Laboratory data

When C (hexagonal, 298 K) is measured, the unit cell is a = 2.462 Å, c = 6.704 Å.

Researchers measured IrGe1.5S1.5 (skutterudite) and found that its unit cell is a = 8.297 Å.

Researchers measured Na3Ca(Al3Si3O12)S (P-43n, lazurite) and found that its unit cell is a = 9.105 Å.

When NdAu0.75Ga3.25 (I4/mmm, Al4Ba type) is measured, the unit cell is a = 4.3 Å, c = 10.529 Å.

When Tl2Ca2Ba2Cu3O10 (2223) is measured, the unit cell is c = 35.8 Å.

Researchers measured UOCl (tP6) and found that its unit cell is a = 4 Å.

Researchers measured Cs2RuO2Cl4 (cubic) and found that its unit cell is a = 10.07 Å.

When SiO2 (β-cristobalite, cubic) is measured, the unit cell is a = 7.138 Å.

Researchers measured HfB2 (P6/mmm, polycrystal, AlB2 type) and found that its unit cell is a = 3.137 Å, c = 3.468 Å.

Researchers measured Mn2GeO4 (δ (Sr2PbO4 type)) and found that its unit cell is a = 5.262 Å, b = 9.274 Å, c = 2.954 Å.

When Bi2Sr2CaCu2O8 (Bi-2212, pseudotetragonal subcell) is measured, the unit cell is a = 3.83 Å, c = 30.71 Å.

Researchers measured Na2Ta4O11 (R-3c, natrotantite) and found that its unit cell is c = 36.56 Å.

Researchers measured SrB2Si2O8 (pekovite) and found that its unit cell is a = 8.155 Å, b = 7.919 Å, c = 8.921 Å.

When PtSe2Cl12 (tetragonal) is measured, the unit cell is a = 10.61 Å, b = 10.61 Å, c = 7.83 Å.

Researchers measured CuCo2O4 (Fd-3m, spinel) and found that its unit cell is a = 8.055 Å.

Researchers measured RhSb3 (CoAs3 type) and found that its unit cell is a = 9.232 Å.

When Ba(La0.5Ta0.5)O3 (distorted (NH4)3FeF6 type perovskite) is measured, the unit cell is a = 8.611 Å, b = 8.639 Å, c = 8.764 Å.

When Th0.17Nb0.68W0.32O3 (Pm-3m, cubic, Nb-rich limit of cubic phase) is measured, the unit cell is a = 3.882 Å.

When NiAsS (F0_1 (cobaltite/ullmannite group, listed as F1)) is measured, the unit cell is a = 5.69 Å.

Researchers measured CrS (monoclinic CrS type (mC8)) and found that its unit cell is a = 3.826 Å, b = 5.913 Å, c = 6.089 Å.

Researchers measured Cu2ZnGeS4 (tetragonal) and found that its unit cell is a = 5.341 Å.

Researchers measured K2CrO4 (orthorhombic) and found that its unit cell is a = 7.662 Å, b = 5.919 Å, c = 10.391 Å.

When Rb2GeF6 (J1_13 type) is measured, the unit cell is a = 5.83 Å, c = 4.8 Å.

When Ta2B (I4/mcm, CuAl2 type) is measured, the unit cell is a = 5.778 Å, c = 4.864 Å.